Zinc germanium diphosphide is characterized by a bandgap of about 2.2 eV.

Na2MnGe2Se6 is a semiconductor. Its bandgap is 1.93 eV.